{"formula": "K (Im-3m, bcc, for K, 273 to 333 K)", "source": "measured", "diffusion prefactor D0 [cm²/s]": 0.31}
{"formula": "Ge (interstitial diffusion, for Au)", "source": "measured", "diffusion prefactor D0 [cm²/s]": 3.5e-06}
{"formula": "Fe (α, for H, 473 to 1047 K)", "source": "measured", "diffusion prefactor D0 [cm²/s]": 0.00093}
{"formula": "Cr0.236Ni0.764 (polycrystal, for Fe, 1286 to 1536 K)", "source": "measured", "diffusion prefactor D0 [cm²/s]": 5.33}